Reported measurements

formula	Vickers hardness (lab-measured) [GPa]
InAs (polycrystal, undoped, load 50 gf, 298 K)	3.5
Ti4AlN3 (polycrystal)	2.7